Values from experiment

[lab-measured] C (diamond, 298 K): thermal conductivity = 22 W/(cm K)
[lab-measured] MgAl2O4 (Fd-3m, spinel, natural ruby spinel R-54, Cr, Fe, V and Zn impurities, 128.87 K): thermal conductivity = 0.678 W/(cm K)
[lab-measured] GaAs (zincblende, 300 K): thermal conductivity = 0.46 W/(cm K)
[lab-measured] Y3Fe5O12 (specimen cross-section 1.26 mm2, along [210], 1.93 K): thermal conductivity = 0.0105 W/(cm K)
[lab-measured] BAs (F-43m, zincblende): thermal conductivity = 11.4 W/(cm K)
[lab-measured] Pt (high-purity specimen, 100 K): thermal conductivity = 0.775 W/(cm K)
[lab-measured] Si (film, fine-grained polycrystalline film, approximate): thermal conductivity = 0.3 W/(cm K)
[lab-measured] BeO (76 K): thermal conductivity = 2.8 W/(cm K)
[lab-measured] Y3Al5O12 (Ia-3d, garnet, Nd-doped, 100 K): thermal conductivity = 0.58 W/(cm K)
[lab-measured] SiC (F-43m, polycrystal, β (cubic), made by pyrolysis of chlorosilanes, 4.97 K): thermal conductivity = 0.0125 W/(cm K)
[lab-measured] CaTiO3 (317.8 K): thermal conductivity = 0.0473 W/(cm K)
[lab-measured] Eu (273 K): thermal conductivity = 0.14 W/(cm K)
[lab-measured] C (graphite, pyrolytic graphite, along c, 273.2 K): thermal conductivity = 0.0636 W/(cm K)
[lab-measured] Fe (high-purity, 100 K): thermal conductivity = 1.34 W/(cm K)
[lab-measured] AlSb (210 K): thermal conductivity = 0.9 W/(cm K)
[lab-measured] Cr (1100 K): thermal conductivity = 0.636 W/(cm K)
[lab-measured] InSb (cubic, 300 K): thermal conductivity = 0.17 W/(cm K)
[lab-measured] InAs0.8P0.2 (polycrystal, melt-grown, 500 K): thermal conductivity = 0.09 W/(cm K)
[lab-measured] GaSb (165 K): thermal conductivity = 0.76 W/(cm K)
[lab-measured] InSb (F-43m, zincblende): thermal conductivity = 0.15 W/(cm K)
[lab-measured] MgAl2O4 (spinel, natural ruby spinel, Cr and Fe impurities, 299.64 K): thermal conductivity = 0.251 W/(cm K)
[lab-measured] KAl3Si3O10(OH)2 (muscovite, along c): thermal conductivity = 0.008 W/(cm K)
[lab-measured] Pu (298 K): thermal conductivity = 0.07 W/(cm K)
[lab-measured] GaSb (ceramic, lattice part, hot pressed, 300 K): thermal conductivity = 0.12 W/(cm K)